Measured properties

Bi20Ni6O38 (I23, powder, gamma-Bi2O3 type, tetrahedral 2a site, for Ni-O) was studied experimentally, and its bond length equals 1.88 Å. As measured, PbBi2S4 (galenobismuthite, shortest Pb-S distance, for Pb-S) is found to have a bond length of 2.85 Å. Ga2Br3 (Pnma, within Ga2Br6 anion, for Ga-Br) was studied experimentally, and its bond length equals 2.41 Å. As measured, CuPbAsS3 (seligmannite, shortest of 4 bonds, for Cu-S) is found to have a bond length of 2.26 Å. Cs2O2 (Immm, for Cs-O) was studied experimentally, and its bond length equals 2.95 Å. HfFe6Ge6 (P6/mmm, Mn4Fe3Ge6 type, for Hf-Fe) was studied experimentally, and its bond length equals 3.25 Å. Th(NO3)4(H2O)5 (water-nitrate bond with O...O 2.95 A, angle 174 deg, for O-H) was studied experimentally, and its bond length equals 0.96 Å. Sm2(OH)4SO4(H2O)2 (powder, shortest rare earth-hydroxyl oxygen distance, for Sm-O) was studied experimentally, and its bond length equals 2.338 Å. Na3AlH6 (for Al-H) was studied experimentally, and its bond length equals 1.75 Å. ZrTe3 (P21/m, ZrSe3 type, variant B, for Te-Te) was studied experimentally, and its bond length equals 2.76 Å. As measured, Ta6Cl14(H2O)7 (bridging Cl, for Ta-Cl) is found to have a bond length of 2.5 Å. Au (foil reference value, for Au-Au) was studied experimentally, and its bond length equals 2.87 Å. Al2BeO4 (chrysoberyl, mean over octahedral Al2 site, for Al-O) was studied experimentally, and its bond length equals 1.938 Å. LiI (six-coordinate structure, for Li-I) was studied experimentally, and its bond length equals 3 Å. InSe (R3m, γ, for In-Se) was studied experimentally, and its bond length equals 2.65 Å. BeO (for Be-O) was studied experimentally, and its bond length equals 1.65 Å. Zn0.836Mg0.164Fe(SO4)2(OH)(H2O)7 (zincobotryogen, mean over Fe(2)O6 octahedron, for Fe-O) was studied experimentally, and its bond length equals 2.001 Å. As measured, Si3N4 (P31c, α, average Si-N, for Si-N) is found to have a bond length of 1.738 Å. As measured, Pu (Fddd, γ, orthorhombic, for Pu-Pu) is found to have a bond length of 3.03 Å. As measured, ZnS (zincblende, for Zn-S) is found to have a bond length of 2.34 Å. As measured, TeF4 (short primary bond, for Te-F) is found to have a bond length of 1.87 Å. As measured, Hg2(NO2)2 (P21/c, shortest of two N-O bonds, for N-O) is found to have a bond length of 1.221 Å. As measured, SrIrO3 (C2/c, 6H, average in face-sharing Ir2O6 octahedron, for Ir-O) is found to have a bond length of 2.03 Å. BaZrF6 (α, bridging F, longer, for Zr-F) was studied experimentally, and its bond length equals 2.254 Å. As measured, CdPd(CN)6 (for Pd-C) is found to have a bond length of 2.05 Å. NaI (for Na-I, 300 K) was studied experimentally, and its bond length equals 3.2372 Å. As (for As-As) was studied experimentally, and its bond length equals 2.5 Å. As measured, XeF2IF5 (for Xe-F) is found to have a bond length of 2.02 Å. Cu2(AsO4)(OH) (olivenite, two short bonds, trigonal bipyramidal Cu site, for Cu-O) was studied experimentally, and its bond length equals 1.95 Å. As measured, MgAlB14 (Imma, partly occupied Mg site, for Mg-B) is found to have a bond length of 2.363 Å. Mg28Ge10O48 (Pbam, Mg(1)-O(8), for Mg-O) was studied experimentally, and its bond length equals 2.116 Å. As measured, MgSiO3 (mean Si-O distance in the silicate tetrahedra, for Si-O) is found to have a bond length of 1.636 Å.